In the laboratory, Co2As (298 K) shows a formation enthalpy of -14 kcal/mol.

According to lab measurements, HgI2 (yellow, 298 K) has a formation enthalpy of -25 kcal/mol.

According to lab measurements, SrO (298 K) has a formation enthalpy of -144 kcal/mol.

According to lab measurements, NaAlSi3O8 (albite) has a formation enthalpy of -938 kcal/mol.

According to lab measurements, NH4F (solid, 298 K) has a formation enthalpy of -112 kcal/mol.

According to lab measurements, CaSO4(H2O)0.5 (bassanite, α) has a formation enthalpy of -377 kcal/mol.

In the laboratory, CaMg(CO3)2 (298 K) shows a formation enthalpy of -559 kcal/mol.

In the laboratory, Ca(OH)2 (CdI2 type, 298 K) shows a formation enthalpy of -236 kcal/mol.

According to lab measurements, Na3AlF6 (II) has a formation enthalpy of -760 kcal/mol.

According to lab measurements, Ag2SO4 (298 K) has a formation enthalpy of -171 kcal/mol.

According to lab measurements, FeOOH (goethite, 298 K) has a formation enthalpy of -134 kcal/mol.

In the laboratory, Ni(CN)2 (precipitated, 298 K) shows a formation enthalpy of 30 kcal/mol.

In the laboratory, GaSb (F-43m, sphalerite, 298 K) shows a formation enthalpy of -10 kcal/mol.

According to lab measurements, Sr(NO3)2 (298 K) has a formation enthalpy of -234 kcal/mol.

According to lab measurements, MnSeO3 (amorphous, 298 K) has a formation enthalpy of -166 kcal/mol.

According to lab measurements, RbI (298 K) has a formation enthalpy of -79 kcal/mol.